Measured properties

Q: What elastic constant C44 has been measured for GaP (F-43m, zinc blende, 300 K)?
A: 70.33 GPa.

Q: What elastic constant C44 has been measured for La3Ga5.5Nb0.5O14 (langasite type)?
A: 49.56 GPa.

Q: What elastic constant C44 has been measured for Bi12GeO20 (constant electric field)?
A: 25.5 GPa.

Q: What elastic constant C44 has been measured for MgO(Al2O3)2.6 (spinel, 298 K)?
A: 157.6 GPa.

Task: give the experimental result for GaN (P63mc, wurtzite, 298 K).
Answer: elastic constant C44 90 GPa

Task: give the experimental result for AgBr (bromyrite, 299 K).
Answer: elastic constant C44 7.2 GPa

Q: What elastic constant C44 has been measured for Pb (cubic, 296 K)?
A: 14.98 GPa.

Task: give the experimental result for LiIO3 (α, 293 K).
Answer: elastic constant C44 18 GPa

Task: give the experimental result for In (bct, 77 K).
Answer: elastic constant C44 7.64 GPa

Q: What elastic constant C44 has been measured for In (300 K)?
A: 6.51 GPa.

Q: What elastic constant C44 has been measured for KF (cubic, 298 K)?
A: 12.5 GPa.

Q: What elastic constant C44 has been measured for NaF (adiabatic, 298 K)?
A: 28 GPa.

Task: give the experimental result for Si3N4 (amorphous, film, isotropic PECVD film, 102 nm thick, density 2.8 g/cm3).
Answer: elastic constant C44 92 GPa

Task: give the experimental result for CeB6 (Pm-3m, CsCl-type).
Answer: elastic constant C44 79 GPa

Task: give the experimental result for Zn (hcp, lowest temperature with data).
Answer: elastic constant C44 46 GPa

Task: give the experimental result for Pr (300 K).
Answer: elastic constant C44 13.59 GPa